Laboratory data

## Na5SmSi4O12 (along c, 293 to 801 K)
Experimental results
linear thermal expansion coefficient: 23.14 10⁻⁶/K

## SrTiO3 (cubic perovskite)
Experimental results
linear thermal expansion coefficient: 9 10⁻⁶/K

## Se (α-monoclinic, along b)
Experimental results
linear thermal expansion coefficient: 84.7 10⁻⁶/K

## Si3N4 (α, whisker, supplier's data)
Experimental results
linear thermal expansion coefficient: 2.5 10⁻⁶/K

## KAlSi3O8 (adularia, along principal axis 3)
Experimental results
linear thermal expansion coefficient: -1 10⁻⁶/K

## H2O (ice, 273 K)
Experimental results
linear thermal expansion coefficient: 55.8 10⁻⁶/K

## KTaO3
Experimental results
linear thermal expansion coefficient: 6.8 10⁻⁶/K

## Al2O3 (ceramic, 99.8% alumina, commercial grade, 73 to 298 K)
Experimental results
linear thermal expansion coefficient: 3.4 10⁻⁶/K

## Pr (P63/mmc, polycrystal, double c.p.h., 500 K)
Experimental results
linear thermal expansion coefficient: 5.7 10⁻⁶/K

## LiI (Fm-3m, NaCl type)
Experimental results
linear thermal expansion coefficient: 58 10⁻⁶/K

## Mg2TiO4 (298 K)
Experimental results
linear thermal expansion coefficient: 8.3 10⁻⁶/K

## Al2O3 (R-3c, sapphire, along c, 293 K)
Experimental results
linear thermal expansion coefficient: 5.5 10⁻⁶/K

## BN (P63/mmc, h-BN, along a, 573 K)
Experimental results
linear thermal expansion coefficient: -2.9 10⁻⁶/K

## SiO2 (quartz, in the basal plane, 673 K)
Experimental results
linear thermal expansion coefficient: 26 10⁻⁶/K

## LaMnO3 (ceramic, rhombohedral, porous sintered body, 1173 K)
Experimental results
linear thermal expansion coefficient: 11.33 10⁻⁶/K

## Sn (α, 220 K)
Experimental results
linear thermal expansion coefficient: 5.21 10⁻⁶/K

## MgO (481 K)
Experimental results
linear thermal expansion coefficient: 12.3 10⁻⁶/K

## Ti (commercial purity, 293 to 673 K)
Experimental results
linear thermal expansion coefficient: 9.4 10⁻⁶/K

## Si3N4
Experimental results
linear thermal expansion coefficient: 2.52 10⁻⁶/K

## I
Experimental results
linear thermal expansion coefficient: 83.7 10⁻⁶/K

## Pt (12 K)
Experimental results
linear thermal expansion coefficient: 0.128 10⁻⁶/K

## Al18B4O33 (orthorhombic, along whisker axis)
Experimental results
linear thermal expansion coefficient: 1.9 10⁻⁶/K

## Ga2O3 (β, along [010], 600 K)
Experimental results
linear thermal expansion coefficient: 4.51 10⁻⁶/K

## As0.1Se0.9 (amorphous)
Experimental results
linear thermal expansion coefficient: 44.4 10⁻⁶/K